| formula | melting point [K], experimental |
|---|---|
| TiBr4 | 311.4 |
| S6(NH)2 (1,5-isomer) | 428 |
| Al2O3 (α) | 2300 |
| In (I4/mmm, body-centered tetragonal) | 429.9 |
| Al | 932.15 |
| N2 (solid, triple point) | 63.14 |
| Cu2ZnSnS4 | 1259 |
| Rb2Te4O9 | 703 |
| AgGaS2 | 1238 |
| Sn | 501 |
| ICl (P21/c, β) | 287 |
| Fe0.947O | 1652 |
| V2O5 | 947 |
| N2 (solid, freezing temperature at 1 atm) | 63.17 |
| Eu2O3 | 2510 |
| Ti (bcc) | 1958 |